Experiments find that Ti (P63/mmc, hcp) has a resistivity of 43 μΩ cm. Experiment gives SN ((SN)x polymer crystal, conductivity, along perpendicular to chains, 300 K) a resistivity of 50000 μΩ cm. Experiment gives Au0.8294Pd0.1706 (400 K) a resistivity of 8.9 μΩ cm. Experiment gives Fe0.224Ni0.776 (303 K) a resistivity of 18 μΩ cm.